As measured, Si (amorphous, film, hydrogenated (a-Si:H), undoped, sputtered at 100 C, 0.2 Pa hydrogen, as-deposited, optical transmission) is found to have an optical gap of 1.96 eV. CuBi2O4 (film, tetragonal, direct, approximate, micro-textured film, UV-vis Tauc plot) was studied experimentally, and its optical gap equals 1.8 eV. As measured, CdS (film, In-coated film annealed in air at 300 C, In diffused in, optical absorption derivative) is found to have an optical gap of 2.51 eV. TiO2 (I41/amd, anatase, indirect) was studied experimentally, and its optical gap equals 3.2 eV.